Experimental results

composition & method & density [g/cm³] \\
\hline
CaNH4AsO4(H2O)6 & experiment & 1.91 \\
Ca4Mg(AsO3OH)2(AsO4)2(H2O)11 (P-1, picropharmacolite, measured specific gravity) & experiment & 2.58 \\
LiIO3 (hexagonal, class 6) & experiment & 4.5 \\
TiO2 (P42/mnm, rutile) & experiment & 4.248 \\
CdS (hexagonal 6mm) & experiment & 4.82 \\
(HgI2)5(MnI2)3(H2O)20 (printed as specific gravity) & experiment & 3.8 \\
Y5S7 & experiment & 4.09 \\
WO2I2 & experiment & 6.39 \\